composition & method & density [g/cm³] \\
\hline
Ca2B4O4(OH)7Cl(H2O)7 (C2/c, hydrochlorborite, calculated from X-ray cell) & experiment & 1.841 \\
MnAl6 & experiment & 3.307 \\
MnCO3 (R-3c, rhodochrosite, pure end-member, from graphical summary of data) & experiment & 3.7 \\
La6B4N10 (monoclinic) & experiment & 6.162 \\
Ni3Si (Pm-3m, cubic, calculated from X-ray lattice constants) & experiment & 7.87 \\
Ni (293 K) & experiment & 8.907 \\
Ag0.9866Cd0.0134 (298 K) & experiment & 10.489 \\
SrMoO3 (perovskite, from unit-cell volume) & experiment & 6.12 \\